Table 8. Band gap of some solids
Material	$E_g$ (eV)
Ge10Ir4Lu5	0
SrHgGeSe4	2.42